| formula | heat of adsorption [kJ/mol], measured |
|---|---|
| Fe ((100) face, molecular N2 chemisorption, K-free surface, approximate, for N2) | 30 |
| C (graphite, desorption energy, coverage below 0.1, for D2, 90 to 140 K) | 5.6 |
| MgO (film, (100) face, initial heat, low coverage, for Cu, 300 K) | 240 |
| Pd (film, initial heat, polycrystalline evaporated film, for CO) | 180 |
| W (physisorption, for Xe) | 33.5 |
| Ni (film, initial heat, for O2, 77 K) | 315 |
| SiO2 (silicalite (MFI), microporous pure-silica zeolite, zero loading, for SF6) | 34 |
| Fe ((110) face, initial heat, low coverage, for H2) | 109 |
| Pd (film, polycrystalline evaporated film, low coverage, for CO) | 167 |
| Ir (polycrystal, low coverage, for H2, 298 K) | 109 |
| Co (unsupported Co; desorption minus adsorption activation energy, for H2) | 145 |
| Ta (physisorption, low coverage, approximate, for Xe) | 22 |
| Ni (for C2H2) | 281 |
| Pt (polycrystal, zero coverage limit, for H2, 298 K) | 109 |
| Ta (polycrystal, low coverage, for C2H4, 298 K) | 580 |
| Ta (dissociative chemisorption, for N2) | 585 |